Measured properties

By experiment, one obtains for Mn7Zn4(AsO4)2(SiO4)2(OH)8 (Cmce, at 589 nm, kolicite, middle principal value) a refractive index of 1.8.

Measurements on KNbO3 (at 633 nm, orthorhombic, least principal value, 295 K) yield a refractive index of 2.2.